Laboratory data

PbSe (direct, 300 K) was studied experimentally, and its band gap equals 0.3 eV.
TiO2 (approximate, 298 K) was studied experimentally, and its band gap equals 3.2 eV.
As measured, InSb (optical, 0 K) is found to have a band gap of 0.25 eV.
As measured, GaN0.01As0.99 (film, approximate; N content about 1%, N-implanted, pulsed laser melted and annealed, photomodulated reflectance, 298 K) is found to have a band gap of 1.23 eV.